{"formula": "Na6Mg(SO4)4 (P21/c, at 589 nm, vanthoffite, least principal value)", "source": "lab-measured", "refractive index": 1.486}
{"formula": "AlCl3(H2O)6 (at 589 nm, trigonal, in the basal plane)", "source": "lab-measured", "refractive index": 1.56}
{"formula": "Si (at 1000 nm, wavelength approximate)", "source": "lab-measured", "refractive index": 3.56}
{"formula": "Sb2O3 (film, at 2500 nm, indicative, varies with preparation)", "source": "lab-measured", "refractive index": 1.849}
{"formula": "LiRbB4O7 (at 633 nm, middle principal value, 298 K)", "source": "lab-measured", "refractive index": 1.5361}
{"formula": "Na3Fe(SO4)3(H2O)3 (at 589 nm, ferrinatrite, along c)", "source": "lab-measured", "refractive index": 1.613}
{"formula": "(NH4)2PtCl6", "source": "lab-measured", "refractive index": 1.843}
{"formula": "SiO2 (amorphous, at 300 nm, fused silica)", "source": "lab-measured", "refractive index": 1.488}
{"formula": "Cu2(AsO4)(OH) (at 589 nm, olivenite, Cornish specimen, middle principal value)", "source": "lab-measured", "refractive index": 1.788}
{"formula": "MgAl2(PO4)2(OH)2(H2O)8 (at 589 nm, gordonite, greatest principal value)", "source": "lab-measured", "refractive index": 1.558}
{"formula": "LiNbO3 (at 590 nm, in the basal plane)", "source": "lab-measured", "refractive index": 2.272}
{"formula": "Na2SO4 (at 589 nm, thenardite, least principal value, 298 K)", "source": "lab-measured", "refractive index": 1.464}